Experimental results

[measured] Al2O3 (engineering material, density 3.8 g/cm3): Young's modulus = 345 GPa
[measured] ZnSe (Kodak Irtran 4): Young's modulus = 71 GPa
[measured] AlB12 (orthorhombic/tetragonal): Young's modulus = 430 GPa
[measured] Au (fcc): Young's modulus = 78.5 GPa
[measured] Ag (polycrystal, fcc, 298 K): Young's modulus = 74.4 GPa
[measured] Au (polycrystal, annealed, commercial purity): Young's modulus = 79.979 GPa
[measured] BeO (ceramic, sintered, bulk density 2.8 g/cm3): Young's modulus = 294 GPa
[measured] Si3N4 (ceramic, hot pressed, typical of literature values, 293 K): Young's modulus = 300 GPa